Q: What static permittivity has been measured for NaCl (rock salt, at 75 cm wavelength)?
A: 5.6.

Q: What static permittivity has been measured for LaScO3 (amorphous, film, approximate, common value for amorphous scandate films)?
A: 22.

Q: What static permittivity has been measured for Ba3Ti4Ta4O21 (ceramic, at 4.3 GHz)?
A: 48.

Q: What static permittivity has been measured for BaTiO3 (tetragonal, single-domain, constant strain (clamped), along a, 298 K)?
A: 1970.

Task: give the experimental result for CaCO3 (at 100 MHz, along c).
Answer: static permittivity 8

Q: What static permittivity has been measured for NH4I (298 K)?
A: 9.8.

Task: give the experimental result for Al2O3 (R-3c, sapphire, 10^4 to 9x10^9 Hz, in the basal plane, 573 K).
Answer: static permittivity 9.66

Task: give the experimental result for Ba2NaNb5O15 (mm2, eps11, clamped, along a).
Answer: static permittivity 222

Q: What static permittivity has been measured for BaSO4 (barite, along a)?
A: 7.65.

Q: What static permittivity has been measured for SiO2 (amorphous, at 9.4 GHz, 473 K)?
A: 3.83.

Task: give the experimental result for SrTiO3 (approximate, relative permittivity).
Answer: static permittivity 300

Task: give the experimental result for GaAs (zincblende, 300 K).
Answer: static permittivity 12.4

Q: What static permittivity has been measured for Nd0.3Dy0.7TiNbO6 (ceramic, at microwave frequency)?
A: 24.

Q: What static permittivity has been measured for Ba6Ta4TiO18 (ceramic, at microwave frequency)?
A: 27.

Q: What static permittivity has been measured for GaAs?
A: 13.23.

Task: give the experimental result for K0.9Ba0.1Ga1.1Ge2.9O8 (ceramic, at 12 GHz, sintered at 1040 C).
Answer: static permittivity 6.4

Q: What static permittivity has been measured for Ba6Ti2Nb8O30 (tetragonal tungsten bronze, at 10 kHz, along a, 298 K)?
A: 193.

Q: What static permittivity has been measured for Co(NH4)2(SO4)2(H2O)6 (first principal value, monoclinic crystal)?
A: 6.13.

Task: give the experimental result for Ce2(SO4)3(H2O)9 (P63/m, at 1 kHz, in the basal plane).
Answer: static permittivity 14

Task: give the experimental result for KMg3AlSi3O10F2 (fluorophlogopite, synthetic, above 1 MHz).
Answer: static permittivity 6.5

Task: give the experimental result for Ba3(Zr0.1275Zn0.885Ni0.0725Ta1.915)O9 (ceramic, microwave frequency, sintered 1510 C 24 h).
Answer: static permittivity 30

Q: What static permittivity has been measured for (K0.475Na0.475Li0.05)(Nb0.92Ta0.05Sb0.03)O3 (ceramic, with 0.4 wt% CeO2 and 0.4 wt% MnO2 added)?
A: 1150.

Q: What static permittivity has been measured for PbTe (Fm-3m, rocksalt, at low temperature, approximate)?
A: 1300.

Q: What static permittivity has been measured for PbZr0.52Ti0.48O3 (film, RF diode sputtered film)?
A: 751.